Experimental results

Experiment gives ZnSe (F-43m, zinc blende, for Zn-Se) a bond length of 2.455 Å.
Experiments find that Mn(H2PO4)2(H2O)2 (P21/c, non-hydroxyl oxygen, for P-O) has a bond length of 1.507 Å.
Experiments find that PrOBr (to four Br in same layer, for Pr-Br) has a bond length of 3.25 Å.
Experiment gives Li2Se (Fm-3m, anti-fluorite, for Li-Se) a bond length of 2.6 Å.
Experiment gives Na(NH3)2.2C16.5 (stage-1 graphite intercalation compound, for C-C) a bond length of 1.4302 Å.
Experiments find that Mn1.9P (P-62m, shortest Mn-P distance, for Mn-P) has a bond length of 2.3 Å.
Experiments find that Xe2SO3F3AsF6 (P21/c, bridging oxygens O(1,2), for S-O) has a bond length of 1.47 Å.
Experiments find that NaCNO (for C-N) has a bond length of 1.21 Å.
Experiment gives Cs (for Cs-Cs, 298 K) a bond length of 5.318 Å.
Experiments find that TiO2 (I41/amd, anatase, equatorial bonds, for Ti-O) has a bond length of 1.934 Å.
Experiments find that Ge (monolayer, germanene, honeycomb surface layer on Ge2Pt nanocrystals, proposed to be germanene, for Ge-Ge) has a bond length of 2.5 Å.
Experiment gives Pt (fcc, for Pt-Pt) a bond length of 2.774 Å.
Experiments find that Th2(NO3)6(OH)2(H2O)8 (to O(1') of one bidentate nitrate, for Th-O) has a bond length of 2.68 Å.
Experiment gives Pb (for Pb-Pb) a bond length of 3.49 Å.
Experiment gives Li4GeO4 (low-temperature, average, four-coordinated Li, for Li-O) a bond length of 1.98 Å.
Experiments find that BiCl3 (for Bi-Cl) has a bond length of 2.5 Å.
Experiments find that NaNO2 (Imm2, III, refinement including rotational motion, for Na-N, 423 K) has a bond length of 2.635 Å.
Experiment gives Cu(OH)Cl (α, monoclinic, shortest of several distances, for Cu-O) a bond length of 2 Å.
Experiments find that K2Mo8O16 (Mo(1)-O(8), regular clusters, for Mo-O) has a bond length of 1.974 Å.
Experiment gives LaSe (Fm-3m, NaCl type (B1), for La-Se) a bond length of 3.034 Å.
Experiments find that Pb4FeSb6S14 (P21/c, jamesonite, average in SbS3 pyramids, for Sb-S) has a bond length of 2.55 Å.
Experiments find that UO2(OH)2 (β, short bond in uranyl group, for U-O) has a bond length of 1.81 Å.
Experiments find that Ir (Fm-3m, fcc, for Ir-Ir) has a bond length of 2.713 Å.
Experiments find that RuAs2 (loellingite, two of the six metal-anion bonds, for Ru-As, 298 K) has a bond length of 2.448 Å.
Experiments find that CaSe (for Ca-Se) has a bond length of 2.962 Å.
Experiments find that VOSO4(H2O)5 (β, short vanadyl V=O bond, for V-O) has a bond length of 1.591 Å.
Experiment gives In2NiS4 (spinel, for In-S) a bond length of 2.53 Å.
Experiments find that NaCo(H2PO3)3(H2O) (average over CoO6 octahedra, for Co-O) has a bond length of 2.101 Å.
Experiment gives YBa2Cu3O7 (Pmmm, orthorhombic, rare earth to O(3) bond, for Y-O) a bond length of 2.381 Å.
Experiment gives Sr10(PO4)5.5(BO4)0.5(BO2) (apatite-related, within linear metaborate group, for B-O) a bond length of 1.284 Å.
Experiment gives ZnS (F-43m, zinc blende, for Zn-S) a bond length of 2.341 Å.
Experiments find that Mg2SiO4 (forsterite (α, olivine), shortest at M2 site, for Mg-O) has a bond length of 2.045 Å.